Mn₃B₄ is a metal ($E_g$ = 0 eV).

How wide is the band gap in YMoB₄? It's 0.28 eV.